Measured properties

## Zn5(OH)6(CO3)2 (hydrozincite)
Measured results
unit cell: a = 13.479 Å, b = 6.32 Å, c = 5.368 Å

## Ce2SnS5 (orthorhombic)
Measured results
unit cell: a = 11.24 Å, b = 7.86 Å, c = 3.95 Å

## NaCoO2 (α, O'3)
Measured results
unit cell: a = 4.988 Å, b = 2.88 Å, c = 6.17 Å

## MnO (powder, chemical cell, 293 K)
Measured results
unit cell: a = 4.43 Å

## KHCO3 (monoclinic, P21/a setting)
Measured results
unit cell: a = 15.176 Å

## CuHoPbSe3 (orthorhombic)
Measured results
unit cell: a = 10.516 Å

## Na3UO4 (powder, cubic NaCl type, cubic indexing uncertain, NaCl-type cell)
Measured results
unit cell: a = 4.77 Å

## OsPS (arsenopyrite type, 298 K)
Measured results
unit cell: c = 5.846 Å

## SiO2 (β-quartz, 870 K)
Measured results
unit cell: a = 5.02 Å, c = 5.49 Å

## BaTiO3 (orthorhombic, a axis parallel to cubic a, 173 K)
Measured results
unit cell: a = 3.978 Å

## FeS2 (marcasite)
Measured results
unit cell: a = 3.4 Å, b = 4.4 Å, c = 5.4 Å

## LaOCl (P4/nmm, PbFCl type)
Measured results
unit cell: a = 4.11 Å, c = 6.86 Å

## BeCl2 (β' (cubic primitive))
Measured results
unit cell: a = 8.27 Å

## Hf2K(PO4)3 (R-3c, rhombohedral)
Measured results
unit cell: a = 8.68 Å, c = 23.71 Å

## Ni3Ga (Pm-3m, Cu3Au type)
Measured results
unit cell: a = 3.576 Å

## V2B3 (orthorhombic)
Measured results
unit cell: a = 3.061 Å, b = 18.4 Å, c = 2.984 Å

## RbLuO2 (R-3m, α-NaFeO2 type)
Measured results
unit cell: a = 3.4 Å, c = 19.1 Å

## NiAl (Pm-3m, powder, B2, mechanically alloyed from Ni-40Al-5Nb-5C, coexisting with NbC, probably Ni-rich)
Measured results
unit cell: a = 2.865 Å

## HgSe
Measured results
unit cell: a = 6.085 Å

## YH2 (Fm-3m, CaF2 type)
Measured results
unit cell: a = 5.205 Å

## Sn (powder)
Measured results
unit cell: a = 5.802 Å, c = 3.165 Å

## URe2 (URe2 type)
Measured results
unit cell: a = 5.6 Å, b = 9.18 Å, c = 8.46 Å

## Fe0.5Mn0.5WO4 (wolframite, 298 K)
Measured results
unit cell: a = 4.782 Å, b = 5.73 Å, c = 4.982 Å

## YRh4B4 (P42/nmc, 293 K)
Measured results
unit cell: a = 5.31 Å, c = 7.402 Å